Laboratory data

Q: What Néel temperature has been measured for Sm (polycrystal, upper of two magnetic ordering transitions)?
A: 106 K.

Q: What Néel temperature has been measured for RbFe3(SO4)2(OH)6 (jarosite)?
A: 64 K.

Q: What Néel temperature has been measured for Rb2FeCl5(H2O)?
A: 10.03 K.

Task: give the experimental result for Sr2YRuO6 (double perovskite).
Answer: Néel temperature 26 K

Q: What Néel temperature has been measured for ErIr2Si2?
A: 10 K.

Q: What Néel temperature has been measured for La2CuO3.97?
A: 290 K.

Q: What Néel temperature has been measured for GdIH0.69?
A: 25 K.

Task: give the experimental result for MnO2 (β, rutile).
Answer: Néel temperature 84 K